Measured properties

Q: What optical gap has been measured for V2O5 (E perpendicular to c, extrapolated to 0 K, in the basal plane, 0 K)?
A: 2.54 eV.

Task: give the experimental result for P (film, black phosphorus, multilayer, absorption peak position, optical absorption).
Answer: optical gap 0.3 eV

Task: give the experimental result for SrTiO3 (Pm-3m, cubic perovskite, energy where absorption coefficient is about 10^4 cm-1, absorption coefficient, 296 K).
Answer: optical gap 3.37 eV

Q: What optical gap has been measured for MgO?
A: 8.0 eV.

Q: What optical gap has been measured for GeTe2 (film, annealed at 100 °C, partly crystallised, Tauc plot)?
A: 0.82 eV.

Q: What optical gap has been measured for Ge20Sb25S55 (amorphous, photon energy where absorption coefficient is 10^2 (cm-1 presumed), optical absorption edge, 92 K)?
A: 1.55 eV.

Q: What optical gap has been measured for CaNbO2N (powder, diffuse reflectance onset)?
A: 1.9 eV.

Task: give the experimental result for ZnCr2Se4 (Fd-3m, spinel, 298 K).
Answer: optical gap 1.3 eV

Task: give the experimental result for ZnO (P63mc, film, wurtzite, direct, film on quartz, transmission, 298 K).
Answer: optical gap 3.22 eV

Q: What optical gap has been measured for SnS (film, orthorhombic, direct, polycrystalline film, Tauc plot)?
A: 1.28 eV.

Q: What optical gap has been measured for MgF2?
A: 11.8 eV.

Task: give the experimental result for CaAlSiN3 (Cmc21, powder, absorption edge, approximate, diffuse reflection).
Answer: optical gap 5.3 eV

Q: What optical gap has been measured for CuBr (approximate one-photon absorption edge, 298 K)?
A: 3.1 eV.

Q: What optical gap has been measured for SiO2 (α-quartz, absorption edge)?
A: 9.3 eV.

Q: What optical gap has been measured for Cu2BaSnS4 (film, trigonal, approximate value, as-grown film with minor secondary phases, UV-Vis Tauc plot)?
A: 1.8 eV.

Task: give the experimental result for TiO2 (film, anatase, sol-gel, one layer, annealed at 600 C, nanocrystalline, partly porous).
Answer: optical gap 3.74 eV

Q: What optical gap has been measured for HfO2 (film, sputtered)?
A: 5.31 eV.

Task: give the experimental result for HgGa2Se4 (I-4, ordered vacancy compound, unpolarized, if data analysed as indirect transitions, optical absorption).
Answer: optical gap 1.79 eV

Task: give the experimental result for Ge2Sb2Te5 (cubic).
Answer: optical gap 0.5 eV

Task: give the experimental result for Ta2O5 (film, ion beam sputtered, fully oxidised).
Answer: optical gap 4.3 eV

Task: give the experimental result for ZnO (film, Ga-doped, magnetron sputtered at 300 C).
Answer: optical gap 3.65 eV

Task: give the experimental result for Cu2O (film, direct, electrodeposited on ITO-coated glass, Tauc plot).
Answer: optical gap 2.38 eV

Task: give the experimental result for BiOI (powder, hierarchical microspheres assembled from nanoplates).
Answer: optical gap 1.77 eV

Q: What optical gap has been measured for CuSbS2 (orthorhombic, solvothermally grown)?
A: 1.38 eV.